ZrO2 (303 to 1073 K) | measured | linear thermal expansion coefficient 6.5 10⁻⁶/K
KAl2(Si3AlO10)(OH)2 (muscovite, Cartesian tensor component alpha33, roughly normal to layers, along c, 298 to 973 K) | measured | linear thermal expansion coefficient 18.9 10⁻⁶/K
SiO2 (amorphous, electrically fused quartz (Type I), 243 to 343 K) | measured | linear thermal expansion coefficient 0.51 10⁻⁶/K
Ti (approximate, 298 K) | measured | linear thermal expansion coefficient 9 10⁻⁶/K
Tm2O3 (Ia-3, C-type rare earth, approximate common value for several sesquioxides, 298 to 933 K) | measured | linear thermal expansion coefficient 8.1 10⁻⁶/K
Tb (along c, 293 K) | measured | linear thermal expansion coefficient 13 10⁻⁶/K
Ag0.709Cd0.291 (polycrystal, well-annealed, provisional values, 30 wt% Cd, 293 K) | measured | linear thermal expansion coefficient 23.2 10⁻⁶/K
CaCO3 (R-3c, calcite, in the basal plane, 298 K) | measured | linear thermal expansion coefficient -5.8 10⁻⁶/K
V (600 K) | measured | linear thermal expansion coefficient 9.8 10⁻⁶/K
Al2O3 (mean linear coefficient, 273 to 1273 K) | measured | linear thermal expansion coefficient 8.8 10⁻⁶/K
MgO (powder, coarse-grained sample, 533 K) | measured | linear thermal expansion coefficient 15 10⁻⁶/K
Re (12 K) | measured | linear thermal expansion coefficient 0.023 10⁻⁶/K
Cu (70 K) | measured | linear thermal expansion coefficient 7.05 10⁻⁶/K
Zn (P63/mmc, hcp, along a, 293 to 373 K) | measured | linear thermal expansion coefficient 14.3 10⁻⁶/K
La (polycrystal, double hcp, 100 K) | measured | linear thermal expansion coefficient 3.5 10⁻⁶/K
Sn (I41/amd, polycrystal, β (b.c.t.), polycrystalline average from single-crystal data, 100 K) | measured | linear thermal expansion coefficient 16.5 10⁻⁶/K
PtSe2 (P-3m1, powder, Cd(OH)2 type, along a, 293 to 1219 K) | measured | linear thermal expansion coefficient 5.7 10⁻⁶/K
TaBe12 (polycrystal, 300 to 922 K) | measured | linear thermal expansion coefficient 12.4 10⁻⁶/K
ZrW2O8 (orthorhombic, approximate, above 350 K, along b) | measured | linear thermal expansion coefficient 4.5 10⁻⁶/K
Zr (α, 800 K) | measured | linear thermal expansion coefficient 7.3 10⁻⁶/K
SrMo0.5V0.5O3 (perovskite, oxygen-deficient, in 10% H2-N2, 373 to 1173 K) | measured | linear thermal expansion coefficient 12.6 10⁻⁶/K
Mg2Al4Si5O18 (α-cordierite, temperature not known) | measured | linear thermal expansion coefficient 1 10⁻⁶/K
Er (300 K) | measured | linear thermal expansion coefficient 9.4 10⁻⁶/K
C (amorphous, glassy carbon, 800 K) | measured | linear thermal expansion coefficient 3.6 10⁻⁶/K
ZrBe13 (mean, 80-600 F, 300 to 589 K) | measured | linear thermal expansion coefficient 11.7 10⁻⁶/K
MgCO3 (R-3c, magnesite, along c) | measured | linear thermal expansion coefficient 22.9 10⁻⁶/K
GaAs (78 to 290 K) | measured | linear thermal expansion coefficient 3.64 10⁻⁶/K
Al2O3 (sapphire, derivative of smooth fit to measured expansion, along 59° from c axis, 1000 K) | measured | linear thermal expansion coefficient 9.05 10⁻⁶/K
SiC (P63mc, 4H, along a) | measured | linear thermal expansion coefficient 3.78 10⁻⁶/K
C (graphite, approximate value, along c) | measured | linear thermal expansion coefficient 26 10⁻⁶/K
ZrC (mean value) | measured | linear thermal expansion coefficient 7 10⁻⁶/K
Cr (163 K) | measured | linear thermal expansion coefficient 5.22 10⁻⁶/K